Reported measurements

formula	ordered moment (experimental) [μB]
USb (Fm-3m, NaCl type, extrapolated to 0 K, for U)	2.82
LiFeAs2O7 (C2, powder, incommensurate spiral structure, for Fe)	4.28
URhAl (P-62m, ZrNiAl type, for U)	0.94
Fe0.657Mn0.094Al0.249 (disordered, disordered alloy, for Fe)	1.7